{"formula": "Lu (4d3/2, for Lu)", "source": "experimental", "core-level binding energy [eV]": 206}
{"formula": "SiO2 (amorphous, film, 2p, main component of aged silica surface, for Si)", "source": "experimental", "core-level binding energy [eV]": 103.9}